The band-gap energy is 0 eV for PtBiTe and 2.88 eV for PbBi₂Nb₂O₉.